Values from experiment

Measurements on Ni1.04Si1.93 (ξ) yield a unit cell of a = 5.407 Å.

By experiment, one obtains for KVOPO4 a unit cell of a = 12.816 Å, b = 6.388 Å, c = 10.556 Å.

Measurements on TmBa2Cu3O7 (nominal O7) yield a unit cell of c = 11.656 Å.

By experiment, one obtains for CsSnPS4 (monoclinic, 100 K) a unit cell of a = 18.048 Å, b = 6.202 Å, c = 6.841 Å.

By experiment, one obtains for Na5V3F14 (powder, chiolite type, tetragonal, 298 K) a unit cell of a = 7.33 Å, c = 10.36 Å.

Measurements on O (Pm-3n, γ, below -218.789 C) yield a unit cell of a = 6.83 Å.

By experiment, one obtains for Ni(NH3)6(ClO4)2 (J1_1 type) a unit cell of a = 11.43 Å.

By experiment, one obtains for CuSe (klockmannite, 298 K) a unit cell of a = 14.206 Å, c = 17.25 Å.

Measurements on NbFe2 (hexagonal) yield a unit cell of a = 4.834 Å, c = 7.88 Å.

Measurements on NH4PaF6 yield a unit cell of a = 8.03 Å, b = 11.9 Å, c = 5.84 Å.

Measurements on CsGeI3 (Pm-3m, cubic perovskite, 573 K) yield a unit cell of a = 6.05 Å.

Measurements on FeO(OH) (akaganeite, I2/m setting) yield a unit cell of a = 10.587 Å, b = 3.031 Å, c = 10.515 Å.

Measurements on NbAl3 (I4/mmm, TiAl3 type, face-centred tetragonal cell) yield a unit cell of a = 5.438 Å, c = 8.601 Å.

By experiment, one obtains for U3Sb4 (I-43d, Th3P4 type) a unit cell of a = 9.112 Å.

By experiment, one obtains for IRh4Sb12 (Im-3, filled skutterudite, high-pressure synthesis from elements, iodine filling up to 95%) a unit cell of a = 9.3 Å.

By experiment, one obtains for KI (Fm-3m, rock-salt, 298 K) a unit cell of a = 7.07 Å.